- K0.8Na0.2Ba2Nb5O15 (at 1064.2 nm, d31): second-harmonic coefficient (lab-measured) 12.77 pm/V
- KNbO3 (orthorhombic, d33): second-harmonic coefficient (lab-measured) -19.5 pm/V
- BaTiO3 (d31, bulk, approximate): second-harmonic coefficient (lab-measured) 15.7 pm/V
- CsTiOAsO4 (at 1064 nm, d33, absolute value): second-harmonic coefficient (lab-measured) 18.1 pm/V
- KH2PO4 (I-42d, d25): second-harmonic coefficient (lab-measured) 0.37 pm/V
- PbTiO3 (at 1064 nm, tetragonal, class 4mm, d15): second-harmonic coefficient (lab-measured) 33.3 pm/V
- Ca(IO3)2(H2O)6 (at 1064 nm, d31): second-harmonic coefficient (lab-measured) 0.72 pm/V
- BaTiO3 (at 1060 nm, crystal class 4mm, d15): second-harmonic coefficient (lab-measured) 17.7 pm/V
- SiO2 (α, quartz, d11): second-harmonic coefficient (lab-measured) 0.3 pm/V
- GaSe (at 10600 nm, d22): second-harmonic coefficient (lab-measured) 54.5 pm/V
- CdS (at 1064 nm, d33): second-harmonic coefficient (lab-measured) 19.1 pm/V
- KNbO3 (at 1313 nm, d32, absolute measurement): second-harmonic coefficient (lab-measured) 9.2 pm/V